## NaBr (extrinsic, low-temperature range, 523 to 673 K)
Measured results
activation energy of ionic conduction: 0.8 eV

## NaF (intrinsic, for F)
Measured results
activation energy of ionic conduction: 2.82 eV

## Li0.5La0.4TiO3 (amorphous, film, e-beam evaporated film, 800 nm thick, for Li)
Measured results
activation energy of ionic conduction: 0.32 eV

## (ZrO2)0.905(Y2O3)0.095 (ceramic, for O)
Measured results
activation energy of ionic conduction: 1.08 eV

## CsF (polycrystal, from fit of sigma, 603 to 823 K)
Measured results
activation energy of ionic conduction: 0.85 eV

## NaNO3 (along c, 523 to 553 K)
Measured results
activation energy of ionic conduction: 3.08 eV

## NaBr (from fit of sigma times T, 763 to 843 K)
Measured results
activation energy of ionic conduction: 0.8 eV

## Ce0.85Ca0.15O1.85 (fluorite, 15 mol% CaO in CeO2, for O)
Measured results
activation energy of ionic conduction: 0.75 eV

## Li4SnS4 (thio-LISICON analogue, for Li)
Measured results
activation energy of ionic conduction: 0.41 eV

## LaF3 (high-temperature region, near 600 C, for F)
Measured results
activation energy of ionic conduction: 0.84 eV

## NaCl (low-temperature term of two-term fit)
Measured results
activation energy of ionic conduction: 0.88758 eV

## PbI2 (high-temperature term of two-term fit)
Measured results
activation energy of ionic conduction: 1.29 eV

## Bi2O3 (δ (defect fluorite), approximate value, high-temperature phase above 729 C, for O)
Measured results
activation energy of ionic conduction: 0.4 eV

## KCl (from fit of sigma, not sigma T, 823 to 1041 K)
Measured results
activation energy of ionic conduction: 2.06 eV

## CaF2 (Fm-3m, fluorite, for F)
Measured results
activation energy of ionic conduction: 1.04 eV

## La0.9Sr0.1Ga0.8Mg0.2O3 (ceramic, low-temperature range, oxygen-deficient, O3-delta, for O)
Measured results
activation energy of ionic conduction: 1.08 eV

## AgAl11O17 (P63/mmc, beta alumina, ion-exchanged beta alumina, for Ag)
Measured results
activation energy of ionic conduction: 0.16 eV

## AgI (β, from fit of sigma, along a, 363 to 418 K)
Measured results
activation energy of ionic conduction: 0.93 eV

## Sr0.8Eu0.2Bi2Ta2O9 (ceramic, intrinsic region, for O, 573 to 973 K)
Measured results
activation energy of ionic conduction: 1.73 eV

## AgI (α, 417.6 to 828 K)
Measured results
activation energy of ionic conduction: 0.0517 eV

## SrBi2Ta2O9 (ceramic, approximate, attributed to oxygen vacancy motion, for O)
Measured results
activation energy of ionic conduction: 0.9 eV

## Mg0.5Zr2(PO4)3 (P21/c, for Mg)
Measured results
activation energy of ionic conduction: 0.82 eV

## V2O5(H2O)1.8 (hydrous oxide, proton conduction, below 260 K transition, for H)
Measured results
activation energy of ionic conduction: 0.44 eV

## Ce0.8Sm0.12Ca0.08O1.86 (ceramic, total conductivity in air, oxygen content nominal, for O, 873 to 1173 K)
Measured results
activation energy of ionic conduction: 0.84 eV